| composition | exciton binding energy [meV], measured |
|---|---|
| GaN (P63mc, film, wurtzite, strained c-oriented film on sapphire, 298 K) | 23 |
| ZnO (P63mc, wurtzite, B exciton) | 60 |
| GaSb (298 K) | 2 |
| GaSe (Wannier-Mott exciton) | 22 |